compound & method & heat capacity [J/(mol K)] \\
\hline
Fe (mean over range, 273 to 373 K) & experiment & 26.2 \\
Al(OH)3 (P21/c, gibbsite (hydrargillite), 298 K) & experiment & 93.03 \\
Pb (approximate, building-grade material) & experiment & 26.1 \\
V (Im-3m, bcc, 298 K) & experiment & 24.9 \\
Ce (fcc, 293 K) & experiment & 26.6 \\
TiC (298 K) & experiment & 34 \\
As (298 K) & experiment & 24.98 \\
Cu3Al (mean over 17-100 C, 290 to 373 K) & experiment & 97.24 \\
GaAs (F-43m, zinc blende, 300 K) & experiment & 46.9 \\
Al (323 K) & experiment & 24.43 \\
MoO3 (298 K) & experiment & 75.03 \\
Cu (mean over 0-100 C, 273 to 373 K) & experiment & 24.5 \\